Experimental results

Measurements on C (2e+13 carriers per cm³, diamond, natural type IIb, p-type, approximate) yield a hole mobility of 1500 cm²/(V s). By experiment, one obtains for PbSe (Fm-3m, NaCl type, limited by polar optical scattering) a hole mobility of 960 cm²/(V s). By experiment, one obtains for ZnSe (F-43m, sphalerite) a hole mobility of 23 cm²/(V s). By experiment, one obtains for Si (acceptor density 1e16 cm-3, 300 K) a hole mobility of 420 cm²/(V s). Measurements on Te (trigonal, in the basal plane, 298 K) yield a hole mobility of 650 cm²/(V s). Measurements on CuCrO2 (film, 2e+19 carriers per cm³, Mg-doped, 298 K) yield a hole mobility of 0.2 cm²/(V s). Measurements on ZnO (film, 1.4e+17 carriers per cm³, p-type, Li-doped, sputtered on glass) yield a hole mobility of 2.6 cm²/(V s). By experiment, one obtains for HgTe a hole mobility of 500 cm²/(V s). By experiment, one obtains for C (film, diamond, boron-doped, 6.4e16 cm-3 doping density, Hall, 215 K) a hole mobility of 2750 cm²/(V s). By experiment, one obtains for SiC (3C, 298 K) a hole mobility of 100 cm²/(V s). By experiment, one obtains for InAs (highest reported, 300 K) a hole mobility of 460 cm²/(V s). Measurements on ZnS (700 K) yield a hole mobility of 5 cm²/(V s). Measurements on IrSb3 (Im-3, skutterudite, approximate value, 298 K) yield a hole mobility of 1200 cm²/(V s). Measurements on CdS (majority carrier, lightly doped, 300 K) yield a hole mobility of 18 cm²/(V s). By experiment, one obtains for C (Fd-3m, diamond, Hall) a hole mobility of 1600 cm²/(V s). By experiment, one obtains for GaAs (relatively pure samples, Hall, 300 K) a hole mobility of 450 cm²/(V s). Measurements on Si (Fd-3m, diamond, Hall, 300 K) yield a hole mobility of 370 cm²/(V s). By experiment, one obtains for Ru2Si3 (1e+18 carriers per cm³, orthorhombic, along [001], Hall, 300 K) a hole mobility of 3.5 cm²/(V s). By experiment, one obtains for Si (8e+14 carriers per cm³, p-type wafer substrate, approximate value, 298 K) a hole mobility of 350 cm²/(V s). By experiment, one obtains for Si (highest experimental value, Hall, 77 K) a hole mobility of 8000 cm²/(V s). Measurements on Ge (diamond structure, 298 K) yield a hole mobility of 1800 cm²/(V s). By experiment, one obtains for NiSi2 (film, 2e+22 carriers per cm³, Hall, 298 K) a hole mobility of 9 cm²/(V s). By experiment, one obtains for Cu2BaS2 (film, α, orthorhombic, p-type, Hall, 298 K) a hole mobility of 3.5 cm²/(V s). By experiment, one obtains for Mg3Sb2 (trigonal) a hole mobility of 100 cm²/(V s).